Experimental results

In the laboratory, Zn2Mo3O8 (film, n-type, polycrystalline film) shows a work function of 4.6 eV.
In the laboratory, V (value at 0 K) shows a work function of 4.1 eV.
According to lab measurements, Pt has a work function of 5.8 eV.
According to lab measurements, W ((001) face) has a work function of 4.7 eV.
According to lab measurements, C (clean surface) has a work function of 4.8 eV.
According to lab measurements, W ((110) face, cleaned by flashing to 2100 K, 298 K) has a work function of 5.2 eV.
According to lab measurements, Ge (cleaved surface, average over bulk dopings) has a work function of 4.8 eV.
According to lab measurements, Si ((111) face, p-type, low temperature, flat band) has a work function of 5.5 eV.
According to lab measurements, W ((116) face, bcc) has a work function of 4.4 eV.
In the laboratory, ZnO ((000-1) face, UHV cleaved) shows a work function of 5 eV.
According to lab measurements, LaB6 (ceramic, sintered rod, effective thermionic value with Richardson constant 40 A/cm2/K2) has a work function of 2.4 eV.
According to lab measurements, TiO2 (apparent (Richardson) work function, 1500 to 2000 K) has a work function of 3.9 eV.